Laboratory data

formula & method & refractive index \\
\hline
BaPd(CN)4(H2O)4 (at 589 nm, least principal value) & experiment & 1.583 \\
ZnS (at 600 nm) & experiment & 2.36 \\
Pb3(OH)2(CO3)2 (at 589 nm, hydrocerussite, along c) & experiment & 1.94 \\
Ca3Cr2(SiO4)3 (Ia-3d, at 589 nm, garnet, natural uvarovite) & experiment & 1.87 \\
Sm(BrO3)3(H2O)9 (at 589 nm, greatest principal value) & experiment & 1.601 \\
KI (at 589 nm, cubic) & experiment & 1.6664 \\
KAlSi3O8 (at 589 nm, microcline, least principal value) & experiment & 1.52 \\
MnO(OH) (at 589 nm, manganite, middle principal value) & experiment & 2.25 \\